compound	isomer shift (lab-measured) [mm/s]
SnTe (dilute 129I from Te decay in source, relative to ZnTe, for I)	0.43
FeO (against Fe metal, for Fe, 295 K)	0.93
SnI2 (relative to alpha-Sn, for Sn)	2
KI (129I resonance, relative to ZnTe source, for I, 80 K)	-0.51
Sn (β (white tin), relative to BaSnO3, for Sn, 298 K)	2.56
TeO2 (vs 125I/Cu source, for Te, 80 K)	0.72
FeF2 (relative to stainless steel, for Fe, 300 K)	1.3
AuSb2 (against 197Au in Pt source, for Au)	2.29
Lu2Fe14B (4e site, vs 57Co in Pd source, for Fe, 298 K)	-0.28
KSbF6 (relative to CaSnO3 source, for Sb, 4.2 K)	2.73
Mg1.34Fe0.66SiO4 (Pnma, olivine, Fe2+ at M2 site, relative to room-temperature alpha-Fe; lunar olivine, for Fe, 542 K)	0.902
Sn (β, 119Sn, relative to SnO2, for Sn)	2.54
AlFeF5(H2O)2 (Fe2+ site, relative to metallic iron at RT, for Fe, 80 K)	1.47
K3Fe(CN)5(CO) (centre shift relative to sodium nitroprusside, low-spin Fe(II), for Fe, 298 K)	0.15
SnS2 (against BaSnO3 at room temperature, sample at liquid nitrogen temperature, for Sn)	1.06
Na3Fe(CN)5(NH3)(H2O) (relative to Na2[Fe(CN)5NO]·2H2O, low-spin Fe(II), for Fe, 295 K)	0.26
(Al0.98Fe0.02)2SiO5 (sillimanite, against Fe metal; octahedral Fe3+, for Fe, 298 K)	0.38
ErCl3(H2O)6 (164Er 91.40 keV, against 164Ho in HoAl2 source at about 35 K, for Er, 4.2 K)	0.33
(Mg0.84Fe0.16)2SiO4 (β, wadsleyite, against Fe metal; octahedral Fe2+, 77% of area; quenched from 15.5 GPa, for Fe, 298 K)	1.09
Na2SnS2Se (relative to BaSnO3 source at room temperature, for Sn, 77 K)	1.36
Fe1.875Cr0.125O3 (α (haematite), relative to natural iron, sextet, for Fe, 300 K)	0.32
FeNb0.5W0.5O4 (Fe3+ doublet, relative to Rh matrix, for Fe, 300 K)	0.32
FeNbO4 (Fe3+ doublet, relative to Rh matrix, for Fe, 77 K)	0.37
K2SnBr6 (relative to SnO2, for Sn)	0.75
NiH0.7 (relative to Fe in pure Ni; dilute 57Co source in the hydride, for Fe, 77 K)	0.44
SrFe6Cr6O19 (2b site, relative to Rh, paramagnetic, for Fe, 870 K)	-0.18
SnF4(BrF5)2 (relative to β-Sn, for Sn)	-3.02
Ru (powder, relative to ruthenium metal, for Ru)	0
Be3Al2Si6O18 (P6/mcc, powder, beryl (emerald), against alpha-Fe; dilute Fe3+ impurity at Be site, natural Bahia emerald, for Fe, 298 K)	0.22
CeFe4P12 (Im-3, filled skutterudite, relative to Fe, for Fe, 77 K)	0.15
Ba2FeMoO6 (polycrystal, cubic double perovskite, against metallic iron; Fe on ordered site, annealed 1300 C, for Fe, 10 K)	0.88
FeNiF5(H2O)2 (relative to metallic Fe, for Fe, 80 K)	0.53